Laboratory data

formula, source, unit cell
"Ca0.98Zn0.92Mg0.07Fe0.03(CO3)2 (R-3, minrecordite (dolomite type))", experimental, "a = 4.82 Å, c = 16.03 Å"
"TlLa5Te8 (I-43d, Th3P4 type)", experimental, a = 9.69 Å
"La0.6Ca0.4MnO3 (powder, orthorhombic perovskite)", experimental, "a = 5.43 Å, b = 7.67 Å, c = 5.44 Å"
FeAs (oP8), experimental, a = 6.03 Å